As measured, Si (acceptor, for phosphorus-two vacancy complex (PV2)) is found to have a defect level above the valence band of 0.34 eV. Ge (acceptor, substitutional, ionization energy, for Al) was studied experimentally, and its defect level above the valence band equals 0.01 eV. As measured, HfO2 (film, defect band in oxygen-deficient HfOx, NH3-plasma-treated PEALD film, for O vacancy) is found to have a defect level above the valence band of 3.1 eV. GaSb (F-43m, zincblende, acceptor, approximate, for Si) was studied experimentally, and its defect level above the valence band equals 0.01 eV.